Q: What heat capacity has been measured for Eu?
A: 6.48 cal/(mol K).

Q: What heat capacity has been measured for K2Zn(SO4)2(H2O)6 (293 to 317 K)?
A: 120 cal/(mol K).

Q: What heat capacity has been measured for PbS2O3 (293 to 373 K)?
A: 29 cal/(mol K).

Task: give the experimental result for YH2 (298 K).
Answer: heat capacity 8.243 cal/(mol K)

Q: What heat capacity has been measured for FeI2 (298 K)?
A: 20.12 cal/(mol K).

Task: give the experimental result for B (approximate value, ordinary temperature, 298 K).
Answer: heat capacity 2.8 cal/(mol K)

Q: What heat capacity has been measured for CuO (298 K)?
A: 10.4 cal/(mol K).

Task: give the experimental result for PbO2 (sample dried in air at 160 C, 297 K).
Answer: heat capacity 15.5 cal/(mol K)

Task: give the experimental result for CaSO4 (soluble β, 298 K).
Answer: heat capacity 23.67 cal/(mol K)

Q: What heat capacity has been measured for Pr (Solid I, 298 K)?
A: 6.45 cal/(mol K).

Q: What heat capacity has been measured for KClO4 (287 to 318 K)?
A: 26.3 cal/(mol K).

Task: give the experimental result for CaAl2Si2O8 (anorthite, hexagonal, 298 K).
Answer: heat capacity 49.76 cal/(mol K)

Q: What heat capacity has been measured for Rh2O3 (298 K)?
A: 24.85 cal/(mol K).

Q: What heat capacity has been measured for Pu (α, 298 K)?
A: 8.1 cal/(mol K).

Q: What heat capacity has been measured for HfC0.968 (350 ppm Zr, uncorrected, 298.15 K)?
A: 8.955 cal/(mol K).

Task: give the experimental result for Ag (mean over 0-100 C, 273 to 373 K).
Answer: heat capacity 6.05 cal/(mol K)